Laboratory data

TiO2 (for O, 983 to 1573 K) was studied experimentally, and its activation energy of diffusion equals 2.6 eV.

As measured, Fe (δ, for Fe) is found to have an activation energy of diffusion of 2.64 eV.

Si (substitutional mechanism, for Al) was studied experimentally, and its activation energy of diffusion equals 3.36 eV.

As measured, Fe2O3 (ceramic, hematite, in air, for Fe, 1223 to 1323 K) is found to have an activation energy of diffusion of 4.3451 eV.

NiCr2O4 (for Ni) was studied experimentally, and its activation energy of diffusion equals 3.2 eV.

As measured, Ge (for Sb, 973 to 1128 K) is found to have an activation energy of diffusion of 2.42 eV.

Ta (bcc, mean of literature values, for O) was studied experimentally, and its activation energy of diffusion equals 1.1 eV.

As measured, InP (for Cd, 973 to 1173 K) is found to have an activation energy of diffusion of 0.72 eV.

As measured, BeO (polycrystal, for Be, 1773 to 2403 K) is found to have an activation energy of diffusion of 2.12 eV.

As measured, Ge (intrinsic, tracer self-diffusion, for Ge, 822 to 1164 K) is found to have an activation energy of diffusion of 3.14 eV.

As measured, UO2 (Fm-3m, fluorite, nominally stoichiometric, fit to pooled experimental data, for O) is found to have an activation energy of diffusion of 2.61 eV.

As measured, Si (for Li) is found to have an activation energy of diffusion of 0.63 eV.

As measured, Pb (for Au) is found to have an activation energy of diffusion of 0.407 eV.

As measured, Si (for B) is found to have an activation energy of diffusion of 3.77 eV.

As measured, GaAs (for Cu, 373 to 873 K) is found to have an activation energy of diffusion of 0.52 eV.

As measured, Fe (Fm-3m, γ, for H, 1188 to 1478 K) is found to have an activation energy of diffusion of 0.486 eV.

As measured, GaAs (for Zn) is found to have an activation energy of diffusion of 2.5 eV.

Si (read from graphs of D against T, for P) was studied experimentally, and its activation energy of diffusion equals 3.96 eV.

MgO (Fm-3m, rocksalt, doped with 1600 ppm Sc, for Cr) was studied experimentally, and its activation energy of diffusion equals 1.89 eV.

BaF2 (Fm-3m, fluorite, intrinsic, for F) was studied experimentally, and its activation energy of diffusion equals 1.6 eV.

As measured, InSb (for Cd) is found to have an activation energy of diffusion of 0.52 eV.

Si (for Si) was studied experimentally, and its activation energy of diffusion equals 4.86 eV.

As measured, Si (for P, 1373 to 1523 K) is found to have an activation energy of diffusion of 3.87 eV.

As measured, KCl (saturation value, fully associated complexes, for Cd, 623 to 773 K) is found to have an activation energy of diffusion of 0.54 eV.

Ge (effective diffusivity, for Au) was studied experimentally, and its activation energy of diffusion equals 1.52 eV.

As measured, Ge (intrinsic diffusion, for As, 873 to 1193 K) is found to have an activation energy of diffusion of 2.71 eV.

As measured, Si (interstitial diffusion, intrinsic Si, average of two measurements, for Co) is found to have an activation energy of diffusion of 0.53 eV.

As measured, Zr (for Zr) is found to have an activation energy of diffusion of 2.77 eV.

TiO2 (P42/mnm, rutile, for O, 980 to 1570 K) was studied experimentally, and its activation energy of diffusion equals 2.65 eV.

SiC (diffusion from vapor phase, for Al, 2073 to 2673 K) was studied experimentally, and its activation energy of diffusion equals 6.1 eV.

As measured, CoO (self-diffusion in Co-deficient oxide at 0.2 atm O2, tracer value divided by correlation factor 0.78, for Co) is found to have an activation energy of diffusion of 1.6652 eV.

As measured, SiO2 (amorphous, silica glass, for He, 298 to 806 K) is found to have an activation energy of diffusion of 0.2619 eV.